Experimental results

Zn0.84Mg0.16SO4(H2O)4 (P21/c, boyleite, from X-ray cell) was studied experimentally, and its density equals 2.34 g/cm³.
(NH4)8Th(SO4)6(H2O)2 was studied experimentally, and its density equals 2.267 g/cm³.
As measured, OsSi (Pm-3m, CsCl type) is found to have a density of 13.98 g/cm³.
As measured, SrSi2 (cubic, about 1.5 wt% Ca impurity) is found to have a density of 3.45 g/cm³.
ThB66 (Fm-3c, YB66 type) was studied experimentally, and its density equals 2.92 g/cm³.
Cd3Sb2 was studied experimentally, and its density equals 7.07 g/cm³.
Cu0.53Ni0.47 (300 K) was studied experimentally, and its density equals 8.9 g/cm³.
As measured, Na2CO3 (293 to 298 K) is found to have a density of 2.53 g/cm³.
SiO2 (cristobalite, 298 K) was studied experimentally, and its density equals 2.33 g/cm³.
SrAl2Si2O8 (C2/c, monocelsian) was studied experimentally, and its density equals 3.08 g/cm³.
CsGaGeS4 (orthorhombic, calculated from X-ray cell) was studied experimentally, and its density equals 3.507 g/cm³.
As measured, LaOF (Fm-3m, CaF2 type, X-ray density from lattice constants) is found to have a density of 6 g/cm³.
BPO4 (high-pressure trigonal, quartz form, experimental density) was studied experimentally, and its density equals 3.05 g/cm³.
As measured, ZnF2 (298 K) is found to have a density of 5 g/cm³.
As measured, MgO (periclase, bulk density, 298 K) is found to have a density of 3.5833 g/cm³.
As measured, Au (rounded to integer) is found to have a density of 19 g/cm³.
NaAlSi2O6(H2O)3 (gmelinite) was studied experimentally, and its density equals 2.1 g/cm³.
Al2O3 (sapphire) was studied experimentally, and its density equals 3.96 g/cm³.
La2O2S was studied experimentally, and its density equals 5.77 g/cm³.
MgCaAl2(PO4)2(OH)4(H2O)7 (angastonite, triclinic, 298 K) was studied experimentally, and its density equals 2.332 g/cm³.
Ca3Fe2(SiO4)3 (andradite garnet, demantoid gem variety, approximate specific gravity) was studied experimentally, and its density equals 3.84 g/cm³.
As measured, RhSb is found to have a density of 10.27 g/cm³.
Mo2B (tetragonal) was studied experimentally, and its density equals 9.1 g/cm³.
As measured, V2O5 (298 K) is found to have a density of 3.35 g/cm³.